Experimental results

composition	unit cell (measured)
CuLa3GeSe7 (hexagonal)	c = 6.14 Å
RbHSeO4 (II, 381.88 K)	a = 19.449 Å, b = 4.629 Å, c = 7.605 Å
Na3(VO)(PO4)(HPO4)	a = 9.64 Å, b = 6.407 Å, c = 6.264 Å
Zn (hcp)	a = 2.66 Å, c = 4.93 Å
NdVO3 (orthorhombic)	a = 5.451 Å, b = 5.575 Å, c = 7.74 Å
ZnIn2S4 (polytype IV)	c = 49.36 Å
SiO2 (low quartz)	a = 4.91 Å, c = 5.394 Å
YbB6 (polycrystal)	a = 4.148 Å